According to lab measurements, Ge3SnSe6Te (α, monoclinic) has a unit cell of a = 7.96 Å, b = 6.97 Å, c = 6.06 Å.
In the laboratory, Rb3NiF7 (P4/mbm, K3SiF7 type) shows a unit cell of a = 7.98 Å, c = 5.86 Å.
In the laboratory, LiCoPO4 (Pn21a) shows a unit cell of a = 10.02 Å, b = 6.72 Å, c = 4.96 Å.
In the laboratory, Co6Al2(OH)16CO3 (powder, hydrotalcite type, hydrated, interlayer water content not stated; aged coprecipitate) shows a unit cell of a = 3.06 Å, c = 23.58 Å.
According to lab measurements, Bi2Sr2Ca2Cu3O10 (film, c-axis oriented MBE film, oxygen content not determined) has a unit cell of c = 37.1 Å.
According to lab measurements, Tm (P63/mmc, hcp) has a unit cell of a = 3.54 Å, c = 5.55 Å.
In the laboratory, Ag2ZnGeS4 (I-42m, tetragonal) shows a unit cell of a = 5.75 Å, c = 10.34 Å.
In the laboratory, Sn (I41/amd, powder, nanocrystalline phase in 20 h ball-milled composite) shows a unit cell of a = 5.83 Å, c = 3.18 Å.
According to lab measurements, Cu0.21Zn0.79 (P63/mmc, ε, hcp) has a unit cell of a = 2.73 Å, c = 4.29 Å.
In the laboratory, Rb2MnF6 (Fm-3m, powder, cubic, K2PtCl6 type) shows a unit cell of a = 8.43 Å.
In the laboratory, Ni50Mn35.5In14.5 (5M (10M) modulated martensite, orthorhombic L2_1-style cell, average cell, satellite peaks unmatched) shows a unit cell of a = 5.61 Å, b = 5.99 Å, c = 6.35 Å.
In the laboratory, CdIn2Se4 (tetragonal pseudocubic) shows a unit cell of a = 5.85 Å.
In the laboratory, Hf5Al3 (P63/mcm, Mn5Si3 type, oxygen-stabilised) shows a unit cell of a = 8.07 Å.
In the laboratory, Er2Sr6Na2(PO4)6F2 (P63/m, apatite) shows a unit cell of a = 9.61 Å, c = 7.11 Å.
According to lab measurements, Os (hcp, 298 K) has a unit cell of a = 2.73 Å, c = 4.32 Å.
In the laboratory, InP (cubic) shows a unit cell of a = 5.87 Å.
In the laboratory, KMnF4 (monoclinic, 298 K) shows a unit cell of c = 5.77 Å.
In the laboratory, K2Ni2(SO4)3 (P213, langbeinite) shows a unit cell of a = 9.84 Å.
In the laboratory, Tl2Ba2CuO6 (I4/mmm) shows a unit cell of a = 3.86 Å, c = 23.13 Å.
In the laboratory, LaFe2Si2 (I4/mmm) shows a unit cell of a = 4.04 Å, c = 10.14 Å.
In the laboratory, Cs2ZnBr4 (orthorhombic) shows a unit cell of a = 10.2 Å, b = 7.77 Å, c = 13.52 Å.
In the laboratory, Cr0.49Mn0.30S (hexagonal Cr1-xS type) shows a unit cell of a = 3.45 Å, c = 5.76 Å.
According to lab measurements, YBa2Cu2.86O6.62 (P4/mmm) has a unit cell of a = 3.87 Å, c = 11.72 Å.
According to lab measurements, CrCl2 has a unit cell of b = 5.97 Å.